composition & method & density [g/cm³] \\
\hline
CeO & experiment & 7.9 \\
Ca2SnAl2Si6O18(OH)2(H2O)2 (eakerite, monoclinic) & experiment & 2.93 \\
PbCO3 (cerussite, given as specific gravity) & experiment & 6.6 \\
Ca2B6O11(H2O)5 (colemanite, specific gravity of mineral) & experiment & 2.4 \\
Ag2Pb3Sb6S13 (ramdohrite) & experiment & 5.44 \\
HoB6 & experiment & 5.551 \\
Mg2SiO4 (Fd-3m, ringwoodite, anhydrous) & experiment & 3.563 \\
Li2.6Co0.4N & experiment & 2.2 \\
(NH4)3Ga2(PO4)3 (monoclinic, calculated from X-ray cell) & experiment & 2.732 \\
LiIO3 (hexagonal, point group 6) & experiment & 4.49 \\
RuO4 (orthorhombic, 294 K) & experiment & 3.29 \\
Na3Al16(SO4)2(PO4)10(OH)17(H2O)20 (peisleyite, calculated from X-ray cell) & experiment & 2.08 \\
UO2 (cubic, theoretical density) & experiment & 10.96 \\
U (293 K) & experiment & 19.07 \\
MnO2 (Pnma, ramsdellite, X-ray density) & experiment & 4.87 \\
BiTe (P-3m1, tsumoite) & experiment & 8.23 \\
Ba6Y2Al4O15 (monoclinic, X-ray density) & experiment & 5.292 \\
Cd(NH3)4(ReO4)2 (298 K) & experiment & 3.714 \\
Al2Te3 (defect wurtzite) & experiment & 4.5 \\
K2O (cubic) & experiment & 2.3 \\
GaAs (F-43m, zincblende, solid at melting point, 1511 K) & experiment & 5.16 \\
PuH2 (fcc) & experiment & 10.4 \\
KMg3AlSi3O10F2 (fluorphlogopite, monoclinic) & experiment & 2.85 \\
PbAl3(AsO4)2(OH)5(H2O) (philipsbornite, from X-ray cell) & experiment & 4.33 \\